GaP (acceptor, one of two levels, for Cr) | lab-measured | defect level below the conduction band 1.2 eV
Si (acceptor, (-/0), for divacancy) | lab-measured | defect level below the conduction band 0.4 eV